When Fe0.3NbS2 (from directionally averaged susceptibility) is measured, the Curie-Weiss temperature is -300 K.

When DyRhIn5 (P4/mmm, HoCoGa5 type, Curie-Weiss fit above 150 K, 0.1 T, along [110]) is measured, the Curie-Weiss temperature is -47.1 K.

Researchers measured Sm0.67Sr0.33MnO3 (fit above about 2Tc) and found that its Curie-Weiss temperature is 175 K.

When Fe2Si2O6 (orthoferrosilite, orthorhombic pyroxene) is measured, the Curie-Weiss temperature is 30 K.

When La0.9Ba0.1Mn0.9Ti0.1O3 (approximate) is measured, the Curie-Weiss temperature is 210 K.

Researchers measured La0.65Ca0.35MnO3 (Curie-Weiss fit at 1610 Oe) and found that its Curie-Weiss temperature is 225 K.

When PrP is measured, the Curie-Weiss temperature is -4 K.

Researchers measured Er2O2Bi (I4/mmm, ThCr2Si2 type) and found that its Curie-Weiss temperature is -19.4 K.

When USb (fit from Néel temperature to 1100 K, along [100]) is measured, the Curie-Weiss temperature is 140 K.

Researchers measured TmBa2Cu3O6.07 (tetragonal, vacuum annealed, oxygen-deficient) and found that its Curie-Weiss temperature is -38 K.

When PrRh4Sb9Sn3 (Im-3, filled skutterudite, fitted over 100-200 K) is measured, the Curie-Weiss temperature is -19.3 K.

Researchers measured HoAu2Si2 and found that its Curie-Weiss temperature is -2.1 K.

Researchers measured CeTiO3 (Pnma, fit with temperature-independent term) and found that its Curie-Weiss temperature is -5 K.

When Dy (powder) is measured, the Curie-Weiss temperature is 150 K.

When FeS is measured, the Curie-Weiss temperature is -857 K.

When Fe2O3 (α, rhombohedral) is measured, the Curie-Weiss temperature is -2940 K.